## Bi0.5Na0.5Ti0.33Fe0.33Nb0.33O3 (ceramic, 298 K)
Measured results
static permittivity: 480

## YbTiTaO6 (ceramic, at 6.2 GHz)
Measured results
static permittivity: 19

## Al2O3 (sapphire)
Measured results
static permittivity: 9.4

## K0.5La0.5MoO4 (ceramic, microwave frequency)
Measured results
static permittivity: 10

## NH4H2AsO4 (tetragonal, paraelectric, constant stress (free), along a)
Measured results
static permittivity: 75

## TiO2 (amorphous, film, 3.5-26 nm film, O2-plasma oxidised at 180 C)
Measured results
static permittivity: 20

## Pb0.4Ca0.6Zr0.4Fe0.3Nb0.3O3 (ceramic, at microwave frequency)
Measured results
static permittivity: 85

## BeO
Measured results
static permittivity: 6.9

## Ba(SCN)2(H2O)3 (powder, at 63 MHz, powder value converted to compact solid, 291 K)
Measured results
static permittivity: 13

## PbCd0.25Mn0.25Ta0.5O3 (ceramic, pyrochlore type, pseudocubic, at 300 MHz, approximate, 298 K)
Measured results
static permittivity: 180

## Pr0.1Gd0.9TiNbO6 (ceramic, microwave frequency)
Measured results
static permittivity: 21

## Si (diamond, 298 K)
Measured results
static permittivity: 12

## SnSe (orthorhombic distorted rock-salt, 300 K)
Measured results
static permittivity: 48

## Ba4(La0.42Sm0.5Bi0.08)9.3333Ti18O54 (ceramic, at 3.8 GHz)
Measured results
static permittivity: 95

## TiO2 (Pbca, brookite, at 1 MHz, 298 K)
Measured results
static permittivity: 78

## ZnCO3 (at 10 GHz, along c, 298 K)
Measured results
static permittivity: 9.4

## BaTiO3 (ceramic, eps33, along poling axis, along c)
Measured results
static permittivity: 1900

## PbTe (Fm-3m, NaCl type, 300 K)
Measured results
static permittivity: 380

## Ca3TaGa3Si2O14 (langasite structure, ordered, component 11, along a, 298 K)
Measured results
static permittivity: 18

## P (yellow, 298 K)
Measured results
static permittivity: 4.1

## PbS (Fm-3m, rock salt)
Measured results
static permittivity: 169

## SiO2 (quartz, clamped (constant strain), along a)
Measured results
static permittivity: 4.5

## SiC (P63mc, 4H, undoped, 298 K)
Measured results
static permittivity: 10

## LiNbO3 (clamped (constant strain), along c, 298 K)
Measured results
static permittivity: 28

## TiO2 (at 1 MHz, along a, 298 K)
Measured results
static permittivity: 86

## Sb2Se3 (approximate, 10-16.5 GHz, 298 K)
Measured results
static permittivity: 110

## ZnO (P63mc, wurtzite, constant stress, along c)
Measured results
static permittivity: 11

## FeCO3 (siderite, mineral, radio to microwave frequency)
Measured results
static permittivity: 7

## Ta2O5 (film, annealed solution-deposited film)
Measured results
static permittivity: 46

## LiTaO3 (unclamped, in the basal plane, 298 K)
Measured results
static permittivity: 51

## B (R-3m, β-rhombohedral, DC)
Measured results
static permittivity: 14

## (Pb0.855Nd0.11)(Ti0.94Mn0.02In0.04)O3 (ceramic, perovskite, poled, constant stress, perpendicular to poling axis, 298 K)
Measured results
static permittivity: 318